Values from experiment

| composition | unit cell, measured |
|---|---|
| RhTe (NiAs type) | a = 3.99 Å |
| Mn3Si2Te6 (hexagonal) | c = 14.255 Å |
| CdAs (orthorhombic) | a = 5.993 Å, b = 7.819 Å, c = 8.011 Å |
| SmNi3CuB (P6/mmm, 298 K) | a = 5.065 Å, c = 6.943 Å |